Q: What refractive index has been measured for ZnAl2O4 (at 589 nm, gahnite)?
A: 1.807.

Q: What refractive index has been measured for Mn3O4 (at 589 nm, hausmannite, greatest principal value)?
A: 2.46.

Task: give the experimental result for TeO2 (amorphous, at 1000 nm).
Answer: refractive index 2.14

Task: give the experimental result for KSn2Li3Si12O30 (P6/mcc, at 589 nm, brannockite, along c).
Answer: refractive index 1.566

Task: give the experimental result for KCl (at 3000 nm).
Answer: refractive index 1.4737

Q: What refractive index has been measured for Ca12Al14O33 (at 589 nm, α (mayenite), cubic)?
A: 1.608.

Q: What refractive index has been measured for SiO2 (at 260 nm, quartz, in the basal plane)?
A: 1.6.

Q: What refractive index has been measured for CaAl3(PO4)2(OH)5(H2O) (at 589 nm, triclinic dimorph of crandallite, greatest principal value)?
A: 1.615.

Task: give the experimental result for NH4Al(SO4)2(H2O)12 (at 589.3 nm, 298 K).
Answer: refractive index 1.4594

Task: give the experimental result for C (at 10000 nm, diamond, type IIa, 298 K).
Answer: refractive index 2.4

Task: give the experimental result for Ba10(PO4)6(CO3) (at 589 nm, in the basal plane).
Answer: refractive index 1.691

Task: give the experimental result for MgAl2O4 (ceramic, at 589 nm, spinel, sintered synthetic, cobalt-coloured).
Answer: refractive index 1.72